Experimental results

According to lab measurements, NaNbO3 (upper end of liquidus in NaNbO3-BaNb2O6 system) has a melting point of 1416 °C.
In the laboratory, HF(H2O) (solid) shows a melting point of -35.4 °C.
According to lab measurements, Na2Ca3Si6O16 (devitrite, incongruent) has a melting point of 1045 °C.
In the laboratory, V3B2 (congruent) shows a melting point of 2070 °C.
According to lab measurements, Na2CrO4 (β, hexagonal) has a melting point of 792 °C.
In the laboratory, PbF2 (Fm-3m, fluorite) shows a melting point of 835 °C.
According to lab measurements, PbSe (clausthalite) has a melting point of 1065 °C.
In the laboratory, RbPbBi3S6 (hexagonal) shows a melting point of 739 °C.
In the laboratory, GdI3 (R-3, FeCl3 type) shows a melting point of 930 °C.
In the laboratory, Pt20P7 (incongruent, peritectic formation temperature) shows a melting point of 590 °C.
In the laboratory, GdVO4 (I41/amd, zircon) shows a melting point of 1780 °C.
In the laboratory, Pb (cubic) shows a melting point of 327 °C.